Reported measurements

compound & method & refractive index \\
\hline
FeWO4 (at 589 nm, ferberite) & experiment & 2.4 \\
CaSO4 (at 486 nm, anhydrite, least principal value) & experiment & 1.5747 \\